Laboratory data

Fe0.962Ni0.038 (γ, 0.03 wt% C, for Ni, 1373 to 1723 K) by measurement -> activation energy of diffusion 67.7 kcal/mol
FeOOH (α, for H, 309 to 367 K) by measurement -> activation energy of diffusion 8.2 kcal/mol
Nb (for Nb) by measurement -> activation energy of diffusion 98 kcal/mol
Fe3O4 (magnetite, self-diffusion, for Fe, 1173 to 1473 K) by measurement -> activation energy of diffusion 33.6 kcal/mol